Values from experiment

Measurements on K2Cr2O7 (in the basal plane, 273 K) yield a thermal conductivity of 2.05 W/(m K). By experiment, one obtains for NaCl (at 0 or 20 C) a thermal conductivity of 7.11 W/(m K). By experiment, one obtains for BN (ceramic, hexagonal, hot-pressed, perpendicular to pressing direction, 811 K) a thermal conductivity of 32.2 W/(m K). Measurements on NbN yield a thermal conductivity of 7.99 W/(m K). Measurements on TiO2 (tetragonal, along c, 298 K) yield a thermal conductivity of 13 W/(m K). Measurements on Al2O3 (polycrystal, 300 K) yield a thermal conductivity of 36 W/(m K). Measurements on UO2 (polycrystal, 773 K) yield a thermal conductivity of 4.5 W/(m K). By experiment, one obtains for TiO2 (rutile, average of literature measurements, mostly 20-35 C, 298 K) a thermal conductivity of 8.9 W/(m K). Measurements on ZrB2 (1300 K) yield a thermal conductivity of 64.4 W/(m K). By experiment, one obtains for Si0.85H0.15 (amorphous, film, hydrogenated, sputtered, 0.2-1.5 um thick, 300 K) a thermal conductivity of 1.5 W/(m K). By experiment, one obtains for Ti4AlN2.9 (1300 K) a thermal conductivity of 20 W/(m K). Measurements on Bi (lattice part, along c, 300 K) yield a thermal conductivity of 2 W/(m K). By experiment, one obtains for Bi (87 K) a thermal conductivity of 23.3 W/(m K). By experiment, one obtains for Pb0.99Cd0.01Se (8.4e+19 carriers per cm³, face-centred cubic, lattice part, n-type, 1% Sb-doped, 298 K) a thermal conductivity of 2.29 W/(m K). By experiment, one obtains for Mg (673 K) a thermal conductivity of 130 W/(m K). Measurements on Cu (oxygen-free copper) yield a thermal conductivity of 390 W/(m K).